Measurements on Ta (bcc) yield a bulk modulus of 196 GPa. Measurements on Nb (298 K) yield a bulk modulus of 171.62 GPa. Measurements on GaP yield a bulk modulus of 91.43 GPa. Measurements on FeBO3 (trigonal, adiabatic, Hill average from measured single-crystal stiffnesses, 298 K) yield a bulk modulus of 223.5 GPa. Measurements on Cs2AgBiBr6 yield a bulk modulus of 27.3 GPa. Measurements on Mg1.7Fe0.22H0.15SiO4 (Fd-3m, ringwoodite, hydrous, 0.93 wt% H2O, compressed to 11.2 GPa) yield a bulk modulus of 169 GPa. By experiment, one obtains for Si a bulk modulus of 97.84 GPa. Measurements on Er yield a bulk modulus of 41 GPa. By experiment, one obtains for Th (α) a bulk modulus of 58 GPa. By experiment, one obtains for K0.8Na0.2AlSi3O8 (hollandite-I (liebermannite), K' fixed at 4, compression data only, 298 K) a bulk modulus of 217 GPa. By experiment, one obtains for Ce (Fm-3m, γ, from single-crystal elastic constants) a bulk modulus of 14.8 GPa. By experiment, one obtains for (Fe4Si4O12)0.18(Fe3Al2Si3O12)0.82 (powder, garnet, isothermal, K0' fixed at 2, 298 K) a bulk modulus of 169.9 GPa. By experiment, one obtains for NH4Ga(SO4)2(H2O)12 (alum, from single-crystal elastic constants, 298 K) a bulk modulus of 14.8 GPa. Measurements on SiO2 (α-quartz) yield a bulk modulus of 37 GPa. By experiment, one obtains for Rb (derived from single-crystal elastic constants, 110 K) a bulk modulus of 2.8 GPa. Measurements on YBa2Cu4O8 (powder, from linear compressibilities up to 0.632 GPa) yield a bulk modulus of 118 GPa. Measurements on NaBr yield a bulk modulus of 20.3 GPa. Measurements on CsCl (Pm-3m, CsCl type) yield a bulk modulus of 18.2 GPa. Measurements on ZrFe2 (Fd-3m, polycrystal, C15 Laves, corrected for porosity) yield a bulk modulus of 148.2 GPa. By experiment, one obtains for KI (Fm-3m, rocksalt, 293 K) a bulk modulus of 11.7 GPa. By experiment, one obtains for Fe (298 K) a bulk modulus of 167 GPa. Measurements on Mg2SiO4 (α, 298 K) yield a bulk modulus of 129 GPa. Measurements on Ar (solid, zero-temperature value, 0 K) yield a bulk modulus of 2.68 GPa. Measurements on GaP yield a bulk modulus of 88.7 GPa. Measurements on CaMgSi2O6 (diopside, K' assumed 4) yield a bulk modulus of 122 GPa. Measurements on Cu (isothermal) yield a bulk modulus of 137.1 GPa. Measurements on InAs yield a bulk modulus of 60 GPa. Measurements on Mg (P63/mmc, hcp, self-consistent average of single-crystal elastic constants, 298 K) yield a bulk modulus of 35.5 GPa. Measurements on AlAs (F-43m, zincblende) yield a bulk modulus of 74.4 GPa. Measurements on Ca10(PO4)6(OH)2 (hydroxyapatite, adiabatic, 298 K) yield a bulk modulus of 80.4 GPa. Measurements on MnO (adiabatic, isotropic average, 400 K) yield a bulk modulus of 146.9 GPa. Measurements on LiI yield a bulk modulus of 17.3 GPa.